Experimental results

When Y2O3 is measured, the pressure derivative of the bulk modulus is 4.1.
When Zr (α) is measured, the pressure derivative of the bulk modulus is 4.1.
Researchers measured Y (α) and found that its pressure derivative of the bulk modulus is 2.
Researchers measured MnS2 (hauerite) and found that its pressure derivative of the bulk modulus is 5.4.
When CsCl (Pm-3m, CsCl structure, adiabatic, dB_S/dP, 298 K) is measured, the pressure derivative of the bulk modulus is 5.8.
Researchers measured KI (Pm-3m, CsCl structure, high-pressure phase, equation-of-state fit extrapolated to zero pressure) and found that its pressure derivative of the bulk modulus is 5.8.
Researchers measured CaF2 (298 K) and found that its pressure derivative of the bulk modulus is 5.5.
When CaMgSi2O6 (C2/c, diopside, isothermal, 298 K) is measured, the pressure derivative of the bulk modulus is 4.5.
When Pb (296 K) is measured, the pressure derivative of the bulk modulus is 5.5.
When InN (Fm-3m, rock-salt, high-pressure phase, zero-pressure value) is measured, the pressure derivative of the bulk modulus is 3.3.
When LiH (adiabatic, 298 K) is measured, the pressure derivative of the bulk modulus is 3.8.
Researchers measured Fe3S (I-4, tetragonal, Cr3P type, isothermal, fitted with K = 170 GPa, 300 K) and found that its pressure derivative of the bulk modulus is 2.6.
Researchers measured UAs2 and found that its pressure derivative of the bulk modulus is 4.7.
When Ne (solid, 18 K) is measured, the pressure derivative of the bulk modulus is 7.
When W is measured, the pressure derivative of the bulk modulus is 3.7.
Researchers measured Fe0.8Mg1.2SiO4 (Fd-3m, powder, ringwoodite (spinel)) and found that its pressure derivative of the bulk modulus is 5.4.
When C (Fd-3m, diamond) is measured, the pressure derivative of the bulk modulus is 3.8.
When BN (R3m, rhombohedral) is measured, the pressure derivative of the bulk modulus is 5.2.
When KI (isothermal pressure derivative of adiabatic modulus, 298 K) is measured, the pressure derivative of the bulk modulus is 6.5.
When Fe3C (Pnma, cohenite, isothermal, neon pressure medium to 32 GPa) is measured, the pressure derivative of the bulk modulus is 4.8.
When MgGeO3 (perovskite) is measured, the pressure derivative of the bulk modulus is 3.7.
Researchers measured Mg2SiO4 (Pnma, olivine (forsterite), adiabatic, compression up to 16 GPa) and found that its pressure derivative of the bulk modulus is 4.2.
Researchers measured Al2O3 (ruby, ruby, Cr-doped; isothermal, from compression data) and found that its pressure derivative of the bulk modulus is 3.2.
Researchers measured TiO2 (P42/mnm, rutile, fit combined with static X-ray compression data) and found that its pressure derivative of the bulk modulus is 6.9.
When MgO (298 K) is measured, the pressure derivative of the bulk modulus is 4.1.
When CsI (powder, isothermal) is measured, the pressure derivative of the bulk modulus is 5.9.
Researchers measured NaBr (Fm-3m, rock salt, isothermal bulk modulus, 298 K) and found that its pressure derivative of the bulk modulus is 5.
When C70 (monoclinic, 236 K) is measured, the pressure derivative of the bulk modulus is 15.
Researchers measured Mg1.8Fe0.2SiO4 (Fd-3m, ringwoodite, hydrous, 0.93 wt% H2O, approximate composition Fo90; third-order Birch-Murnaghan fit) and found that its pressure derivative of the bulk modulus is 7.9.
Researchers measured C (graphite, 298 K) and found that its pressure derivative of the bulk modulus is 8.9.
When Al (isothermal) is measured, the pressure derivative of the bulk modulus is 4.8.
When NaCl (Fm-3m, NaCl structure, isothermal, dB_T/dP, 298 K) is measured, the pressure derivative of the bulk modulus is 5.4.